Reported measurements

Li0.54Na0.33(AlO2)(SiO2)1.35 (zeolite X, zero coverage, evacuated at 400 C, partly decationized, for C2H6) by measurement -> heat of adsorption 5.5 kcal/mol